Laboratory data

| compound | vacancy formation energy [eV], experimental |
|---|---|
| Kr (solid, for Kr) | 0.077 |
| Al | 0.64 |
| Kr (solid) | 0.08 |
| Sn (polycrystal, cast sample) | 0.5 |
| Cd (monovacancy, for Cd) | 0.39 |
| PbTe (Te-rich p-type, charged Pb vacancy, for Pb) | 0.32 |
| Ni (fcc) | 1.6 |
| Fe61Al39 (Pm-3m, B2, effective value) | 0.98 |
| C (P63/mmc, graphite, for C) | 7 |
| Pb (average of experimental values) | 0.6 |
| Ta (monovacancy formation enthalpy) | 2.8 |
| Al (effective value from high-temperature linear fit, 750 to 925 K) | 0.76 |
| Al (Fm-3m, fcc) | 0.7 |
| W | 3.67 |
| Pd | 1.7 |
| Pt (fcc, for Pt) | 1.51 |
| Pb (fcc) | 0.5 |
| Nb (bcc) | 2.7 |
| Na | 0.39 |
| Cu (best value from quenching and positron annihilation) | 1.28 |
| CoSi2 (approximate) | 1.1 |
| Sn (average of experimental values) | 0.5 |
| Ag (monovacancy) | 1.1 |
| W (Im-3m, bcc) | 3.7 |
| Mg | 0.79 |
| Mg (hexagonal) | 0.89 |
| Au (polycrystal, for Au) | 0.96 |
| Pt (fcc) | 1.35 |
| Pb (Fm-3m, fcc) | 0.54 |
| Ag0.53Zn0.47 (ξ, effective formation enthalpy, trapping model) | 0.53 |
| Cd (P63/mmc, hcp) | 0.44 |
| Zn | 0.5 |